Experimental results

- CdS (P63mc, at 1400 nm, wurtzite, 300 K): refractive index (measured) 2.3
- MgF2 (at 488 nm, in the basal plane): refractive index (measured) 1.4
- K2Pt(SCN)6 (middle principal value): refractive index (measured) 1.9
- GaAs (at 1150 nm, cubic, point group -43m): refractive index (measured) 3.4
- CaAl12O19 (at 589 nm, hexagonal, along c): refractive index (measured) 1.8
- CdTe (film, at 650 nm, evaporated layer): refractive index (measured) 3.2
- Ba2NaNb5O15 (at 633 nm, mm2, middle principal value): refractive index (measured) 2.3
- KTa0.65Nb0.35O3 (paraelectric cubic phase): refractive index (measured) 2.3
- Ca2Si4Al3GaO16 (at 589 nm, greatest principal value): refractive index (measured) 1.6
- Y2.93Pb0.07Fe5O12 (film, epitaxial on GGG): refractive index (measured) 2.2
- BiVO4 (at 671 nm, pucherite, least principal value): refractive index (measured) 2.4
- CaSO4 (Cmcm, at 686.7 nm, anhydrite, greatest principal value): refractive index (measured) 1.6
- SrAl3PO4SO4(OH)6 (R-3m, at 589 nm, svanbergite, natural mineral, some Ca, along c): refractive index (measured) 1.6
- Al2O3 (wavelength and polarisation not clearly stated): refractive index (measured) 1.8
- Be3Al2Si6O18 (at 589 nm, beryl (emerald), natural emerald from Mozambique, with impurities, in the basal plane): refractive index (measured) 1.6
- MoS2 (P63/mmc, at 589 nm, 2H molybdenite, in the basal plane): refractive index (measured) 4.3
- (NH4)2SO4 (at 671 nm, middle principal value, 298 K): refractive index (measured) 1.5
- InP (F-43m, at 590 nm, zinc blende): refractive index (measured) 3.5
- BaSi2O5 (at 589 nm, least principal value): refractive index (measured) 1.6
- ZnS (bulk value): refractive index (measured) 2.4
- CaF2 (polycrystal, at 4300 nm, hot-pressed): refractive index (measured) 1.4
- CdTe (at 4000 nm): refractive index (measured) 2.7
- KAlSi3O8 (microcline, mean of principal indices): refractive index (measured) 1.5
- TiO2 (P42/mnm, at 550 nm, rutile): refractive index (measured) 2.8